Values from experiment

According to lab measurements, GaSb (degenerate n-type, 4.2 K) has an electron mass of 0.052 m_e.

According to lab measurements, GaAs (lower conduction-band valley) has an electron mass of 0.067 m_e.

In the laboratory, Ge (heavy electrons (larger of two masses)) shows an electron mass of 1.6 m_e.